Values from experiment

## VSi2 (CrSi2 type, 100 g load)
Experimental results
microindentation hardness: 1090 kgf/mm²

## BaB6 (cubic)
Experimental results
microindentation hardness: 3000 kgf/mm²